Values from experiment

## PtAl (congruent)
Measured results
melting point: 1550 °C

## MoF5
Measured results
melting point: 46 °C

## Tl
Measured results
melting point: 302 °C

## P4S10 (recrystallised ten times, first meniscus)
Measured results
melting point: 288 °C

## S (orthorhombic, metastable melting point)
Measured results
melting point: 115 °C

## CrI2
Measured results
melting point: 867 °C

## TiO1.985 (P42/mnm, rutile, approximate; rutile TiO2 that lost oxygen, composition at melting point)
Measured results
melting point: 1840 °C

## SiH3SiH2GeH3
Measured results
melting point: -113 °C

## (NP(NCS)2)4
Measured results
melting point: 90 °C

## IO2F3
Measured results
melting point: 42 °C

## Fe
Measured results
melting point: 1520 °C

## PbSiO3 (alamosite)
Measured results
melting point: 766 °C

## U0.96Pu0.04O2 (Fm-3m, fluorite)
Measured results
melting point: 2820 °C

## Si (listed as softening temperature)
Measured results
melting point: 1420 °C

## Rb2O3
Measured results
melting point: 470 °C

## N2O5 (solid)
Measured results
melting point: 41 °C

## MgTi2O5
Measured results
melting point: 1650 °C

## Cu2FeGeSe4 (tetragonal, congruent)
Measured results
melting point: 773 °C

## CdNd2S4 (I-43d, Th3P4 type, congruent)
Measured results
melting point: 1600 °C

## SbCl5
Measured results
melting point: 4 °C

## Fe (δ)
Measured results
melting point: 1540 °C

## Na2Si2O5 (congruent)
Measured results
melting point: 874 °C

## KNiF3 (cubic perovskite)
Measured results
melting point: 1130 °C

## Hg2F2
Measured results
melting point: 570 °C

## Er2Sn3Se9 (congruent)
Measured results
melting point: 655 °C

## Lu2O3
Measured results
melting point: 2400 °C

## Ag3PO4 (P-43n)
Measured results
melting point: 849 °C

## ZrC (congruent, approximate, from phase diagram)
Measured results
melting point: 3500 °C

## PSCl3 (alpha)
Measured results
melting point: -41 °C

## PuGa3 (μ, incongruent)
Measured results
melting point: 1100 °C

## NaF
Measured results
melting point: 990 °C

## Ni5P4 (incongruent (peritectic), approximate)
Measured results
melting point: 850 °C